Experimental results

As measured, B (P-4n2, tetragonal) is found to have a unit cell of a = 8.74 Å, c = 5.07 Å. As measured, Bi4Se3 (R-3m, laitakarite type) is found to have a unit cell of a = 4.27 Å, c = 39.97 Å. As measured, O2 (γ, 50 K) is found to have a unit cell of a = 6.83 Å. As measured, LiMnO4(H2O)3 (P63mc) is found to have a unit cell of a = 7.79 Å, c = 5.43 Å.